- Al2O3 (at 694.3 nm, ruby, Cr3+ doped, in the basal plane): refractive index (measured) 1.763
- Yb2O3: refractive index (measured) 1.865
- (NH4)2Cu(SO4)2(H2O)6 (at 589 nm, Tutton's salt, least principal value): refractive index (measured) 1.491
- LiNbO3 (at 420 nm, grown from stoichiometric melt, Li/Nb about 1.0, along c, 293 K): refractive index (measured) 2.3025
- As2Se3 (at 20000 nm, along a): refractive index (measured) 3.2
- Be3Al2Si6O18 (at 589 nm, beryl, hydrothermal, coloured by dopants, along c): refractive index (measured) 1.575
- YAlO3: refractive index (measured) 1.95
- Na2Ca2Si9Al6O30(H2O)8 (at 589 nm, mesolite, least principal value, 298 K): refractive index (measured) 1.5073
- SiO2 (at 589 nm, tridymite, pure synthetic, least principal value): refractive index (measured) 1.469
- KAlSi3O8 (C2/m, at 589 nm, orthoclase, middle principal value): refractive index (measured) 1.525
- Al2O3 (at 1000 nm, sapphire): refractive index (measured) 1.76
- Al2O3 (R-3c, at 589 nm, corundum, natural blue sapphire, Burma, along c): refractive index (measured) 1.762
- MnFe2(PO4)2(OH)2(H2O)8 (P-1, at 589 nm, laueite, least principal value): refractive index (measured) 1.612
- Si (film, at 10000 nm, polycrystalline, P-implanted 1.6e15 cm-2, annealed, 298 K): refractive index (measured) 3.14
- (NH4)5La(SO4)4 (least principal value): refractive index (measured) 1.553
- LiFe0.7Mn0.3PO4 (at 589 nm, triphylite, middle principal value): refractive index (measured) 1.695